Measured properties

composition	cohesive energy (measured) [kJ/mol]
In (enthalpy of atomisation at 298.15 K, 298 K)	236.73
Co (heat of atomization)	425
Re (heat of atomisation)	769.9
Ir (standard enthalpy of atomization, 298 K)	669
Y (atomization enthalpy at 25 C, 298 K)	424.7
Po (enthalpy of atomization at 25 C, 298 K)	145
Ga (sublimation enthalpy to atoms at 298 K, 298 K)	273.6
Cr (0 K)	395